Laboratory data

formula, source, bond length [Å]
"Cs2Pt(CN)4(N3)0.25(H2O)0.5 (tetragonal, for Pt-Pt)", measured, 2.88
"K3Cr(O2)4 (shorter of two Cr-O distances, refinement R = 10%, for Cr-O)", measured, 1.846
"CsAu(NH3) (Au-Au separation in zig-zag chains, for Au-Au)", measured, 3.02
"Ir2P (Fm-3m, fluorite, for Ir-P)", measured, 2.4
"Nb6I11 (average, for Nb-I)", measured, 2.93
"Na8Al6Si6O24I2 (sodalite, for Na-I)", measured, 3.089
"MgBr2 (CdI2 type, for Mg-Br)", measured, 2.69
"Ca2(SiO3)(OH)2 (hillebrandite, average over silicate tetrahedra, refined structure, for Si-O)", measured, 1.639
"La (Fm-3m, β, fcc, for La-La, 298 K)", measured, 3.753
"LiZn2Mo3O8 (Mo1-O3 bond, for Mo-O)", measured, 2.138
"Na6B18Se17 (C2/c, average, seleno bridge, for B-Se, 293 K)", measured, 1.962
"Fe16N2 (I4/mmm, α'', Fe(I) site, axial, for Fe-N)", measured, 1.79
"Ni2SiO4 (Fd-3m, spinel, for Si-O)", measured, 1.654
"N2H6GeF6(H2O) (Pnma, for N-N)", measured, 1.428
"Lu2SiO5 (C2/c, monoclinic, mean over 6-coordinated Lu(II) site, for Lu-O)", measured, 2.229
"Ga9Tl3O2S13 (P-6, Ga(2) site, shortest, for Ga-S)", measured, 2.237